Measured properties

PbS (Fm-3m, rock salt, 298 K) | measured | unit cell a = 5.93 Å